Reported measurements

| formula | bond length [Å], lab-measured |
|---|---|
| Fe3O4 (Fd-3m, spinel, octahedral site, above 120 K transition, for Fe-O) | 2.059 |
| La2C3 (C2 dumbbell, for C-C) | 1.294 |
| K (Im-3m, bcc (A2), for K-K) | 4.618 |
| Cr (bcc, for Cr-Cr) | 2.49 |
| K2ReOCl5 (halogen trans to halogen, for Re-Cl) | 2.39 |
| BN (P63/mmc, h-BN, for B-N) | 1.44 |
| TlI (Pm-3m, CsCl type, for Tl-I) | 3.66 |
| NH3(OH)Cl (P21/c, monoclinic, for N-O) | 1.45 |
| K2PtCl4 (for Pt-Cl) | 2.316 |
| In2Se3 (β (hR5), for In-Se, 523 K) | 2.87 |
| CeOBr (to four Br in same layer, for Ce-Br) | 3.29 |
| NaGe2N3 (Cmc21, wurtzite-related, mean of 4 bonds, for Na-N) | 2.43 |
| Na2Fe(SO4)2(OH)(H2O)3 (sideronatrite, orthorhombic polytype, mean over FeO6 octahedron, for Fe-O) | 1.999 |
| NbCl4 (C2/m, within Nb-Nb cation pairs, for Nb-Nb) | 3.06 |
| CeNiSi2 (Cmcm, CeNiSi2 type, for Ce-Si) | 3.085 |
| WS2 (CdX2 type, for W-S) | 2.415 |